{"formula": "CaSO4(H2O)2 (at 589 nm, gypsum, middle principal value)", "source": "experimental", "refractive index": 1.523}
{"formula": "SiO2 (amorphous, at 589 nm, glass)", "source": "experimental", "refractive index": 1.46}
{"formula": "MgF2 (at 225.4 nm)", "source": "experimental", "refractive index": 1.41}
{"formula": "Ta2O5 (amorphous, film, at 550 nm, substrate 250 C)", "source": "experimental", "refractive index": 2.1}
{"formula": "Ca2SiO4(H2O) (at 589 nm, hillebrandite, middle principal value)", "source": "experimental", "refractive index": 1.61}
{"formula": "SiO2 (amorphous, 298 K)", "source": "experimental", "refractive index": 1.46}
{"formula": "Ge20S80 (amorphous, film, at 632.8 nm, before light exposure)", "source": "experimental", "refractive index": 2.138}
{"formula": "C (amorphous, film, at 632 nm, diamond-like carbon, laser-ablated from graphite, 308 nm, 3e8 W/cm2)", "source": "experimental", "refractive index": 2.2}
{"formula": "Mg2(UO2)6(SO4)3(OH)10(H2O)16 (at 589 nm, magnesium zippeite, orthorhombic, single value)", "source": "experimental", "refractive index": 1.75}
{"formula": "Be3Al2Si6O18 (at 589 nm, beryl, least principal value)", "source": "experimental", "refractive index": 1.575}
{"formula": "Al(OH)3 (P21/c, at 589 nm, gibbsite, middle principal value)", "source": "experimental", "refractive index": 1.567}
{"formula": "Al2SiO5 (sillimanite, approximate average index)", "source": "experimental", "refractive index": 1.66}
{"formula": "(HAl)0.5(UO2)2(AsO4)2(H2O)10 (at 589 nm, arsenuranospathite III, greatest principal value)", "source": "experimental", "refractive index": 1.596}
{"formula": "Mg5(CO3)4(OH)2(H2O)4 (Pmmm, at 589 nm, hydromagnesite, least principal value)", "source": "experimental", "refractive index": 1.527}
{"formula": "Y2SiO5 (at 589 nm, monoclinic, Nd-doped gem, middle principal value)", "source": "experimental", "refractive index": 1.788}
{"formula": "Rh (at 619.9 nm)", "source": "experimental", "refractive index": 2.12}